Values from experiment

## NH4H2PO4
Experimental results
piezoelectric coefficient d14: -1.5 pC/N

## NaNH4SeO4(H2O)2 (phase I, orthorhombic, 298 K)
Experimental results
piezoelectric coefficient d14: 0.42 pC/N

## Bi12SiO20 (I23, cubic)
Experimental results
piezoelectric coefficient d14: 40 pC/N

## ZnS (cubic, 298 K)
Experimental results
piezoelectric coefficient d14: 3.18 pC/N